Values from experiment

Experiments find that Fe (Im-3m, α, 273 to 373 K) has a linear thermal expansion coefficient of 11.5 10⁻⁶/K.